Experiment gives Bi (trigonal, 295 K) an elastic constant C33 of 38.2 GPa.

Experiments find that BaTiO3 (tetragonal, constant electric field, 298 K) has an elastic constant C33 of 160 GPa.

Experiments find that NH4H2PO4 (tetragonal, 298 K) has an elastic constant C33 of 33.7 GPa.

Experiments find that La3Ga5.5Nb0.5O14 (langanite) has an elastic constant C33 of 264.65 GPa.